compound & method & bond length [Å] \\
\hline
W (cI2, for W-W, 298 K) & experiment & 2.741 \\
Fe75P25 (amorphous, mean distance from partial pair distribution, for Fe-Fe) & experiment & 2.61 \\
SrSi2 (normal-pressure form, for Si-Si) & experiment & 2.39 \\
GaSb (deduced from lattice constant, for Ga-Sb) & experiment & 2.64 \\
Li2Te (Fm-3m, fluorite type, for Li-Te) & experiment & 2.82 \\
K2Si4O9 (wadeite-type, K-O(1), shortest K-O, for K-O) & experiment & 3 \\
CuCl2 (short bonds of Jahn-Teller distorted octahedron, for Cu-Cl) & experiment & 2.3 \\
AgO (P21/c, Ag2 (Ag2+) site, longer pair, for Ag-O) & experiment & 2.027 \\
P (beta-P4 (white), low-temperature modification, for P-P) & experiment & 2.204 \\
AgBr (Fm-3m, NaCl type (B1), for Ag-Br) & experiment & 2.887 \\
SeF3NbF6 (R3, shortest of several, Nb(1)-F(7), for Nb-F) & experiment & 1.7 \\
GdOCl (P4/nmm, PbFCl type, for Gd-O) & experiment & 2.278 \\
BaS4(H2O) (S4 ion II, terminal bonds S(1)-S(2) and S(3)-S(4), for S-S) & experiment & 2.03 \\
MnO2 (rutile type, the other two bonds of the octahedron, for Mn-O) & experiment & 1.894 \\
DyAl (DyAl type, oP16, for Dy-Al) & experiment & 3.04 \\
NH3BF3 (for B-N) & experiment & 1.6 \\
CrS (P63/mmc, NiAs type, for Cr-Cr) & experiment & 2.88 \\
AuF3 (terminal F, for Au-F) & experiment & 1.91 \\
LiPN2 (I-42d, powder, for P-N) & experiment & 1.65 \\
Li2MnCl4 (Fd-3m, inverse spinel, tetrahedral Li site, for Li-Cl) & experiment & 2.387 \\
Zn2TiO4 (Fd-3m, spinel, for Zn-O) & experiment & 2.08 \\
PrO2 (Fm-3m, fluorite type, for Pr-O) & experiment & 2.33 \\
Ca3Si6O15(H2O)7 (nekoite, average over silicate tetrahedra, refined structure, for Si-O) & experiment & 1.617 \\
CuInO2 (film, delafossite, film deposited at 1e-2 mbar O2, disordered, for Cu-O) & experiment & 1.861 \\
Rb6Mo24Se26 (R-3, within Mo(4) triangle, for Mo-Mo) & experiment & 2.655 \\
Al2Au (Fm-3m, fluorite type, for Al-Al) & experiment & 3 \\
WO3 (P21/c, γ, monoclinic, distorted ReO3 type, shortest of six in distorted octahedron, for W-O, 298 K) & experiment & 1.72 \\
Al (face-centered cubic, for Al-Al) & experiment & 2.863 \\
BaFe12O19 (M-type hexaferrite, Fe 12k site to O4, for Fe-O) & experiment & 2.114 \\
Y2(Pt(CN)4)3(H2O)21 (intrachain Pt-Pt spacing, for Pt-Pt) & experiment & 3.18 \\
Mg3(Ce(NO3)6)2(H2O)24 (N-O(1'), metal-coordinated oxygen of one nitrate, for N-O) & experiment & 1.272 \\
Al2SiO5 (Pnnm, andalusite, for Si-O) & experiment & 1.63 \\